Measured properties

formula, source, ordered moment [μB]
"Cr1.2Pt2.8 (Pm-3m, Cu3Au type, assuming equal Cr moment on both sites, for Cr, 300 K)", lab-measured, 2.6
"Pr2Fe14B (16k2 site, for Fe, 77 K)", lab-measured, 2.5
"Fe3Al (Fe_B site, rock-salt-type sublattice with Al, for Fe)", lab-measured, 2.1
"Ho (hexagonal, for Ho)", lab-measured, 9.5
"Bi3Mn4O12(NO3) (powder, field-induced antiferromagnetic order at 10 T; no long-range order in zero field, for Mn, 3 K)", lab-measured, 1.8
"Mn2SiO4 (Pnma, tephroite, M1 site, antiferromagnetic component, in applied magnetic field, for Mn, 20 K)", lab-measured, 2.6
"Pd2MnIn (ordered, for Mn)", lab-measured, 4.3
"Mn4N (ε, Mn I site, for Mn, 77 K)", lab-measured, 3.9
"Fe3Si (Fm-3m, DO3, A site, 4 Fe and 4 Si nearest neighbours, for Fe)", lab-measured, 1.1
RbCoBr3 (for Co), lab-measured, 3.4
"CrMnAs (P4/nmm, Cu2Sb type, M(II) site, mainly Mn, for Mn)", lab-measured, 3.1
"ErNi2B2C (below 6 K, incommensurate squared structure, for Er)", lab-measured, 8